Values from experiment

compound, source, heat capacity [J/(mol K)]
"Mg2SiO4 (powder, α, 300 K)", lab-measured, 120
"Cu (purity >99.5%, 293 K)", lab-measured, 24
"Be (polycrystal, extruded)", lab-measured, 17
"Ag3AsS3 (proustite, mean over 0-100 C, 273 to 373 K)", lab-measured, 167
P, lab-measured, 24
"Al2Si2O5(OH)4 (halloysite, 298.15 K)", lab-measured, 245
ZnS (sphalerite), lab-measured, 46
SiO2, lab-measured, 46
CdBr2 (298 K), lab-measured, 77
U (298 K), lab-measured, 27
"KI (solidified from melt, 293 to 372 K)", lab-measured, 57
"Be (polycrystal, commercial grade I-70)", lab-measured, 17
"NaBr (Fm-3m, B1, 298 K)", lab-measured, 52
"Sn (white tin, 298 K)", lab-measured, 26
"Pb (Fm-3m, fcc)", lab-measured, 28
Li, lab-measured, 25
TaN (298.15 K), lab-measured, 42
"Ti (mean value, about room temperature to 100 C)", lab-measured, 26
"Zn (commercial, 0.08% Pb; mean over range, 273 to 373 K)", lab-measured, 26
"Na (mean over 0-100 °C, 273 to 373 K)", lab-measured, 28
Ba(BrO3)2(H2O) (298.15 K), lab-measured, 221
Mn (273 to 373 K), lab-measured, 25
"Th (Fm-3m, fcc, 298 K)", lab-measured, 27
"Be2C (Fm-3m, CaF2 type)", lab-measured, 42
U (298 K), lab-measured, 29
"C (diamond, 298.15 K)", lab-measured, 6.1
"Al2O3 (ceramic, 293 K)", lab-measured, 82
Zr (298 K), lab-measured, 27
"Cu (mean over the range, 273 to 373 K)", lab-measured, 24
"Al (mean over 0-100 C, 273 to 373 K)", lab-measured, 25
KH2AsO4 (tetragonal), lab-measured, 132
Sb (298 K), lab-measured, 25